Measured properties

Experiments find that Si (dislocated crystal, for dislocation) has a defect level above the valence band of 0.43 eV.
Experiment gives ZnGeP2 (acceptor, Ge site, for Ga) a defect level above the valence band of 0.31 eV.
Experiment gives Si (donor, for Au-Mn pair) a defect level above the valence band of 0.57 eV.
Experiment gives Si (donor, substitutional Ag, for Ag) a defect level above the valence band of 0.34 eV.
Experiments find that Si (interstitial Fe-substitutional B pair, for Fe-B pair) has a defect level above the valence band of 0.1 eV.
Experiments find that Si (donor, for Pt) has a defect level above the valence band of 0.35 eV.
Experiments find that Si (hole trap, tentative identification, p-type Si with oxygen precipitates, for Fe-O complex) has a defect level above the valence band of 0.29 eV.
Experiments find that SiC (P63mc, 6H, acceptor, one of inequivalent lattice sites, for Al) has a defect level above the valence band of 0.24 eV.